According to lab measurements, CoCl2 (298 K) has a standard entropy of 109.2 J/(mol K).
According to lab measurements, Be (298.15 K) has a standard entropy of 9.437 J/(mol K).
In the laboratory, CaSO4 (298 K) shows a standard entropy of 107.1 J/(mol K).
According to lab measurements, PbO (298 K) has a standard entropy of 69 J/(mol K).
According to lab measurements, NaAlH4 (298.15 K) has a standard entropy of 124 J/(mol K).
In the laboratory, Ca2Al2SiO7 (gehlenite, 298 K) shows a standard entropy of 204.35 J/(mol K).
According to lab measurements, ZnBr2 (tetragonal, 298 K) has a standard entropy of 136 J/(mol K).
According to lab measurements, Tl2O (298 K) has a standard entropy of 125.5 J/(mol K).
In the laboratory, CaCl2 (298.15 K) shows a standard entropy of 104 J/(mol K).
In the laboratory, SiO2 (C2/c, coesite, assessed from calorimetry and phase equilibria, 298 K) shows a standard entropy of 40.5 J/(mol K).
According to lab measurements, Ca3SiO5 (298 K) has a standard entropy of 168.6 J/(mol K).
According to lab measurements, Cr (298 K) has a standard entropy of 23.9 J/(mol K).